NbReSi
Band-gap energy: 0 eV

NbRe
Band-gap energy: 0 eV